Al (film) | experimental | Young's modulus 70 GPa
Zn (P63/mmc, hcp, 298 K) | experimental | Young's modulus 92.4 GPa